Experimental results

composition, source, density [g/cm³]
"CaCO3 (R-3c, calcite, approximate specific gravity of mineral)", experimental, 2.7
"CaZn2(AsO4)2(H2O) (C2/c, prosperite, measured specific gravity)", experimental, 4.31
"FeHo6Sb2 (powder, Fe2P type, directly measured, not X-ray density)", experimental, 8.928
"Cu (polycrystal, oxygen-free copper, half-hard temper)", experimental, 8.9
"BeTe (F-43m, sphalerite)", experimental, 5.09
"CuInSe2 (F-43m, zincblende, high-temperature phase)", experimental, 5.55
(Tl0.7Cd0.3)BaLaCuO5 (P4/mmm), experimental, 7.32
SiC (moissanite), experimental, 3.16